Values from experiment

Ni (polycrystal, 50 g load, as-received rod) by measurement -> Knoop hardness 106 kgf/mm²
VC (1173 K) by measurement -> Knoop hardness 400 kgf/mm²
CaSO4(H2O)2 (gypsum) by measurement -> Knoop hardness 30 kgf/mm²
B4C (298 K) by measurement -> Knoop hardness 2250 kgf/mm²
AlN (100 g load) by measurement -> Knoop hardness 1230 kgf/mm²
VSi2 (100 g load) by measurement -> Knoop hardness 1090 kgf/mm²
Cu (ball formed from bonding wire) by measurement -> Knoop hardness 50 kgf/mm²
B4C (ceramic, molded without binder, over 99% pure) by measurement -> Knoop hardness 2800 kgf/mm²
SiC (abrasive grain) by measurement -> Knoop hardness 2480 kgf/mm²
TlBr0.4I0.6 (Pm-3m, CsCl type) by measurement -> Knoop hardness 40 kgf/mm²
CaO (100 g load) by measurement -> Knoop hardness 560 kgf/mm²
ZrB2 (100 g load) by measurement -> Knoop hardness 1560 kgf/mm²
ZnSe by measurement -> Knoop hardness 130 kgf/mm²
CdSe by measurement -> Knoop hardness 71 kgf/mm²
LiF (Fm-3m) by measurement -> Knoop hardness 99 kgf/mm²
ThBe13 (100 g load) by measurement -> Knoop hardness 1343 kgf/mm²